By experiment, one obtains for CdO (polycrystal, indirect, degenerate n-type, annealed at 1000 C, Burstein-shifted, photocurrent spectroscopy) an optical gap of 1.1 eV.
Measurements on BeSe (film, not established whether direct or indirect, reflection, 298 K) yield an optical gap of 5.6 eV.
Measurements on TiO2 (amorphous, film, direct Tauc fit, spin-coated, annealed at 300 C, porous, Tauc plot) yield an optical gap of 3.79 eV.
By experiment, one obtains for CdS (film, direct, chemical bath deposited and annealed, UV-visible transmission) an optical gap of 2.39 eV.
Measurements on BaTiO3 (indirect extrapolation, E perpendicular to c, includes phonon energy, optical transmission, in the basal plane, 298 K) yield an optical gap of 3.0 eV.
By experiment, one obtains for Zn2TiO4 (powder, cubic inverse spinel, direct Tauc plot, phase assigned within multiphase powder, diffuse reflectance Tauc plot) an optical gap of 3.56 eV.
By experiment, one obtains for In2O3 (film, 4.7e+20 carriers per cm³, degenerate n-type, thermally evaporated) an optical gap of 3.56 eV.
Measurements on PbO (tetragonal) yield an optical gap of 1.9 eV.
By experiment, one obtains for NaCl (mostly optical gaps, may exceed electronic gap) an optical gap of 7.3 eV.
Measurements on Bi1.04Cu1.05Se0.99I0.01O (diffuse reflectance) yield an optical gap of 0.83 eV.
By experiment, one obtains for OsSi2 (Cmce, film, β-FeSi2 type, direct, nanocrystalline strained film annealed at 700 C, optical absorption) an optical gap of 0.74 eV.
By experiment, one obtains for Hg0.806Cd0.194Te (n-type, effective donors 2.2e16 cm-3, Burstein-Moss shifted at low temperature, infrared transmission, 77 K) an optical gap of 0.11 eV.
By experiment, one obtains for As2S3 (amorphous, extrapolated from plot of photon energy times root epsilon2, optical absorption extrapolation) an optical gap of 2.4 eV.
Measurements on CdS (powder, hexagonal, calcined at 800 °C in He, UV-Vis diffuse reflectance) yield an optical gap of 2.18 eV.
Measurements on ZnO (P63mc, film, wurtzite, direct, undoped, sputtered at 275 C, optical absorption) yield an optical gap of 3.3 eV.
By experiment, one obtains for SrTiO3 (photocatalyst material) an optical gap of 3.28 eV.
Measurements on VOMoO4 (direct allowed plot, lower of two edges, photoacoustic spectroscopy) yield an optical gap of 0.9 eV.
Measurements on BiSeBr (light polarised E perpendicular to c) yield an optical gap of 1.54 eV.
By experiment, one obtains for Si0.93C0.07 (amorphous, film, hydrogenated, plasma CVD film) an optical gap of 1.83 eV.
By experiment, one obtains for ZnO (film, direct allowed, RF sputtered, annealed at 400 C, Tauc plot) an optical gap of 3.23 eV.
Measurements on Bi3O4Cl (powder, indirect) yield an optical gap of 2.79 eV.
Measurements on SbSeBr (E parallel to c, along c) yield an optical gap of 1.88 eV.
By experiment, one obtains for Se (photon energy where absorption coefficient is 100 cm-1, 298 K) an optical gap of 1.74 eV.
Measurements on TiO2 (P42/mnm, powder, rutile, diffuse reflectance) yield an optical gap of 2.98 eV.